Laboratory data

composition, source, thermal conductivity [W/(cm K)]
BeO (2400 K), experimental, 0.15